Reported measurements

WSi2 (ceramic, 1644 K) by measurement -> Young's modulus 110 GPa
SiO2 (amorphous, fused silica, 298 K) by measurement -> Young's modulus 76 GPa
Al (>99.5% purity) by measurement -> Young's modulus 69 GPa
U by measurement -> Young's modulus 186 GPa
ZnSe by measurement -> Young's modulus 67 GPa
Sn (300 K) by measurement -> Young's modulus 44.1 GPa
Al2O3 (R-3c, corundum, ruby, 0.05-1 wt% Cr2O3 doped) by measurement -> Young's modulus 377 GPa
Mo2C (β, hexagonal L'3) by measurement -> Young's modulus 533 GPa
Gd3Ga5O12 (Ia-3d, garnet, average from measured elastic constants) by measurement -> Young's modulus 225 GPa
Cu (cubic, 298 K) by measurement -> Young's modulus 121.69 GPa
Pt (99.9% purity, 523 K) by measurement -> Young's modulus 169 GPa
Be by measurement -> Young's modulus 294.2 GPa
SiO2 (amorphous, fused silica optical fiber) by measurement -> Young's modulus 72 GPa
Cu (nominal value, 300 K) by measurement -> Young's modulus 120 GPa
Al2O3 (ceramic, α, tensile modulus, transparent, 99.9% pure) by measurement -> Young's modulus 370 GPa
Sn (polycrystal) by measurement -> Young's modulus 45.5 GPa
Si (film, polysilicon film, best fit to measured resonant frequencies) by measurement -> Young's modulus 150 GPa
Au (polycrystal, random grain orientation) by measurement -> Young's modulus 80 GPa
TiB2 by measurement -> Young's modulus 530 GPa
Al (maximum over crystal directions) by measurement -> Young's modulus 75 GPa
Cu (approximate textbook value) by measurement -> Young's modulus 124 GPa
SiC (CVD, 99.9995% pure) by measurement -> Young's modulus 434 GPa
TiAl (face-centred tetragonal) by measurement -> Young's modulus 175 GPa
WSi2 by measurement -> Young's modulus 468 GPa